Experimental results

Zr (P63/mmc, α (hcp), mean over 0-100 C, 273 to 373 K) | lab-measured | heat capacity 25.2 J/(mol K)
Al2O3 (298 K) | lab-measured | heat capacity 85.5 J/(mol K)
CaCO3 (aragonite, 273 K) | lab-measured | heat capacity 78 J/(mol K)
CdF2 (Fm-3m, fluorite, 295 K) | lab-measured | heat capacity 66.99 J/(mol K)
Sn (Fd-3m, grey tin, 273 to 288 K) | lab-measured | heat capacity 24.8 J/(mol K)
GaSe (P63/mmc, 298 K) | lab-measured | heat capacity 48.5 J/(mol K)
Cu (Fm-3m, fcc) | lab-measured | heat capacity 24 J/(mol K)
K4Fe(CN)6 | lab-measured | heat capacity 322.2 J/(mol K)